[measured] ThO2 (ceramic, 298 to 1773 K): linear thermal expansion coefficient = 11.7 10⁻⁶/K
[measured] Si (1687 K): linear thermal expansion coefficient = 4.612 10⁻⁶/K
[measured] Pt0.779Rh0.221: linear thermal expansion coefficient = 9 10⁻⁶/K
[measured] Cu0.944Sn0.056 (well-annealed, 10 wt% Sn, provisional values, 500 K): linear thermal expansion coefficient = 20 10⁻⁶/K
[measured] Ti (99.8-99.9% pure): linear thermal expansion coefficient = 8.4 10⁻⁶/K
[measured] SiC (ceramic, α, sintered, 3.10 g/cm3, 298 to 973 K): linear thermal expansion coefficient = 4.02 10⁻⁶/K
[measured] ZrN (Fm-3m, B1): linear thermal expansion coefficient = 7.24 10⁻⁶/K
[measured] Ga (along a): linear thermal expansion coefficient = 11.5 10⁻⁶/K
[measured] Ti (β, 1400 K): linear thermal expansion coefficient = 12.5 10⁻⁶/K
[measured] BN (hexagonal, CVD, along a, 293 K): linear thermal expansion coefficient = -2.9 10⁻⁶/K
[measured] FeTe2 (along b, 400 K): linear thermal expansion coefficient = 48 10⁻⁶/K
[measured] Zr (polycrystal, α, random orientation, linear term of polynomial, at 0 C, 273 K): linear thermal expansion coefficient = 6.499 10⁻⁶/K